Table 7. Forbidden gap of some solids
Material	E_g (eV)
Ag2SrSiS4	2.08
Cr5Si3	0